[experimental] WCl5 (C2/m, 298 K): formation enthalpy = -513 kJ/mol
[experimental] Cr3Si (298 K): formation enthalpy = -140 kJ/mol